Laboratory data

formula, source, magnetic order
"CrPt (P4/mmm, CuAuI type, atomically ordered)", lab-measured, antiferromagnetic
URu1.2Re0.8Si2, lab-measured, ferromagnetic
"MnCO3 (canted, weak ferromagnetism in c plane)", lab-measured, antiferromagnetic
BaCo2Fe16O27 (W-type hexaferrite), lab-measured, ferrimagnetic
"NaCoF3 (Pnma, G type)", lab-measured, antiferromagnetic
BiCrO3 (distorted perovskite), lab-measured, antiferromagnetic
"Nd0.5Sr0.5MnO3 (CE-type, charge-ordered)", lab-measured, antiferromagnetic
SmCo2Fe2B, lab-measured, ferromagnetic
"Dy (moments in hexagonal plane, below Curie temperature; helical phase at higher temperature)", lab-measured, ferromagnetic
"HoMo6S8 (polycrystal, re-entrant superconductor)", lab-measured, ferromagnetic
"Mn1.95Cr0.05Sb (low-temperature phase, first-order change to ferrimagnetic on heating)", lab-measured, antiferromagnetic
TbMo6S8 (Chevrel), lab-measured, antiferromagnetic
CrCl3 (monolayer), lab-measured, ferromagnetic
Mn1.85Co0.15Sb (low-temperature state; ferrimagnetic above the transition), lab-measured, antiferromagnetic
"La0.5Ba0.5CoO2.6 (Pm-3m, powder, cubic perovskite, G-type, 2 K)", lab-measured, antiferromagnetic
"Fe2O3 (hematite, weak parasitic ferromagnetism above Morin temperature)", lab-measured, antiferromagnetic
Cr (sinusoidally modulated moment), lab-measured, antiferromagnetic
Gd4Sb3 (anti D7_3), lab-measured, ferromagnetic
Dy (orthorhombic), lab-measured, ferromagnetic
HoPO4 (zircon), lab-measured, antiferromagnetic
"YCu3Mn4O12 (Im-3, distorted perovskite, NaMn7O12 type)", lab-measured, ferrimagnetic
SrCoO2.5 (brownmillerite), lab-measured, antiferromagnetic
"TbNi2Ge2 (I4/mmm, ThCr2Si2 type, collinear, low temperature)", lab-measured, antiferromagnetic
"HoNi2B2C (powder, body-centered tetragonal, 2.2 K)", lab-measured, antiferromagnetic
Cr2BeO4 (spiral), lab-measured, antiferromagnetic
"EuRu4Sb12 (polycrystal, filled skutterudite)", lab-measured, ferromagnetic
UOSe (tetragonal), lab-measured, antiferromagnetic
FeOOH (feroxyhite (δ')), lab-measured, ferrimagnetic
ErNi2B2C, lab-measured, antiferromagnetic
BaFe2O4, lab-measured, antiferromagnetic
"Ba0.66CuO2 (infinite-chain, edge-sharing CuO4)", lab-measured, antiferromagnetic
CrTiNdO5, lab-measured, antiferromagnetic